Experimental results

| composition | unit cell, lab-measured |
|---|---|
| Al(NO3)3(H2O)9 | b = 9.61 Å, c = 10.91 Å |
| CaCd2 (P63/mmc, C14) | a = 6 Å, c = 9.65 Å |
| RaSO4 | a = 9.16 Å, b = 5.55 Å, c = 7.3 Å |
| CeOs4Sb12 (Im-3, filled skutterudite) | a = 9.3 Å |
| Sr10Al6O19 (monoclinic) | a = 35.58 Å, b = 7.85 Å, c = 15.75 Å |
| Eu2GeSe4 (powder, β, monoclinic, 673 K) | a = 6.97 Å, b = 7.06 Å, c = 8.52 Å |
| Ca3Co3.9Ru0.1O9 (ceramic, misfit-layered, b2 of two misfit sublattices, nominal composition) | b = 2.81 Å |
| MnFe1.5Cr0.5O4 (Fd-3m, cubic spinel, 298 K) | a = 8.5 Å |
| ThCl4 (I41/amd, ThCl4 type, body-centred tetragonal) | a = 8.47 Å, c = 7.47 Å |
| RuB (P-6m2, WC type) | a = 2.85 Å, c = 2.85 Å |
| Hg0.5Bi0.5Sr2Ca0.65Pr0.35Cu2O6 (1212) | a = 3.81 Å, c = 12.05 Å |
| Ba2CrF6 (orthorhombic) | a = 6.12 Å, b = 5.89 Å, c = 16.2 Å |